When BN (P63/mmc, film, hexagonal, sputtered 600 nm coating on steel, 55 nm indentation depth) is measured, the Young's modulus is 46.29 GPa. Researchers measured Al2O3 (ceramic, 298 K) and found that its Young's modulus is 365 GPa. When Mo (polycrystal, annealed drawn wire, 0.5-1.0 mm diameter) is measured, the Young's modulus is 313.81 GPa. Researchers measured Al6Si2O13 (ceramic, mullite, 298 K) and found that its Young's modulus is 210 GPa. When Ni (Fm-3m, fcc, about 99.8% pure, vacuum-melted, 293 K) is measured, the Young's modulus is 207 GPa. Researchers measured PbNb2O6 (ceramic, poled ceramic, 298 K) and found that its Young's modulus is 62 GPa. When Cu (polycrystal, oxygen-free copper, 99.9%, typical wrought) is measured, the Young's modulus is 117 GPa. Researchers measured Ti (polycrystal, commercial purity (JIS grade 2, TP340)) and found that its Young's modulus is 106 GPa. When Ti3GeC2 is measured, the Young's modulus is 340 GPa. When TaBe12 (polycrystal, pressed, 96.0% dense, 1533 K) is measured, the Young's modulus is 165.73 GPa. Researchers measured SiO2 (amorphous, silica filament) and found that its Young's modulus is 72.4 GPa. When Nb (Im-3m, bcc) is measured, the Young's modulus is 100 GPa. Researchers measured SiC (whiskers, mostly beta) and found that its Young's modulus is 490 GPa. When Mg (commercially pure, approximate) is measured, the Young's modulus is 44.8 GPa. Researchers measured TlBr0.42I0.58 (CsCl type) and found that its Young's modulus is 15.85 GPa. Researchers measured Si3N4 (whiskers, typical manufacturer value) and found that its Young's modulus is 370 GPa. When ZnS (Cleartran) is measured, the Young's modulus is 74.5 GPa. Researchers measured Zr (P63/mmc, α, hcp, 298 K) and found that its Young's modulus is 94.5 GPa. When Fe2B (293 K) is measured, the Young's modulus is 284.39 GPa. Researchers measured SrF2 (Hill average of single-crystal elastic constants, 300 K) and found that its Young's modulus is 89.1 GPa. Researchers measured Sn (293 K) and found that its Young's modulus is 51 GPa. When BeO (polycrystal, corrected to zero porosity, 273 K) is measured, the Young's modulus is 387 GPa. When BaF2 (in the (111) plane, from single-crystal elastic compliances) is measured, the Young's modulus is 65.3 GPa. Researchers measured Se (amorphous) and found that its Young's modulus is 10 GPa.